Measured properties

formula, source, bulk modulus [GPa]
BeO, measured, 214
"Ag (polycrystal, fcc)", measured, 100
Ba2YbAlO5 (ceramic), measured, 68.9
"LuLiF4 (I41/a, tetragonal I4_1/a, Birch-Murnaghan fit to experimental P-V data)", measured, 85
SiP2 (298 K), measured, 128.4
Au, measured, 171
Ni, measured, 180
"MgSiO3 (perovskite, isothermal, pressure derivative assumed 4)", measured, 247
"Al2O3 (R-3c, corundum)", measured, 263
"CaMgSiO4 (monticellite (olivine), adiabatic, 298 K)", measured, 106
"La (α, dhcp)", measured, 27.9
"Au (adiabatic, 298 K)", measured, 171.7
BaSe, measured, 43
"P4S3 (α, isothermal, 298 K)", measured, 5.9
"H2O (ice VII, high-pressure phase, extrapolated to zero pressure, 298 K)", measured, 23.7
"W (from single-crystal elastic constants, 1373 K)", measured, 291.9
BaCrO4, measured, 53
"ZnCr2O4 (Fd-3m, spinel)", measured, 183.1
"Mg2SiO4 (Pnma, olivine, 298 K)", measured, 128.9
CdI2, measured, 17.4
CsBr, measured, 15.92
CdS, measured, 61.5
Zn, measured, 56
"Li2SO4 (fcc, from elastic constants, 920 K)", measured, 19.7